Reported measurements

When Fe79P5B16 (amorphous, average, relative to pure iron, for Fe, 298 K) is measured, the isomer shift is 0.1 mm/s.
When FeSO4(H2O) (szomolnokite, relative to Fe metal, for Fe) is measured, the isomer shift is 1.3 mm/s.
When Fe0.9O (against metallic Fe; Fe2+ site A, for Fe, 297 K) is measured, the isomer shift is 0.91 mm/s.
Researchers measured LiTaO3 (powder, relative to Ta metal absorber, for Ta, 298 K) and found that its isomer shift is -24 mm/s.
Researchers measured AgFe2S3 (sternbergite, centre shift vs Fe, tetrahedral Fe2.5+, for Fe, 298 K) and found that its isomer shift is 0.39 mm/s.
Researchers measured Sr2FeMoO6 (polycrystal, tetragonal double perovskite, against metallic iron; Fe neighbouring mis-site defect, annealed 1300 C, for Fe, 10 K) and found that its isomer shift is 0.6 mm/s.
Researchers measured Fe2O3 (γ (spinel), relative to Fe metal, octahedral B site, for Fe, 298 K) and found that its isomer shift is 0.41 mm/s.
When TeCl2 (against Te metal, for Te, 77 K) is measured, the isomer shift is 0.5 mm/s.
When SnBr4 (relative to alpha-Sn, for Sn) is measured, the isomer shift is -1 mm/s.
When Co(NH3)6FeCl6 (against metallic iron, for Fe, 77 K) is measured, the isomer shift is 0.54 mm/s.
Researchers measured Cu2SnTe3 (against ZnTe source, for Te) and found that its isomer shift is 0.24 mm/s.
Researchers measured EuCl3(H2O)6 (against 151EuF3 source; effective shift from line centroid, for Eu, 78 K) and found that its isomer shift is 0.49 mm/s.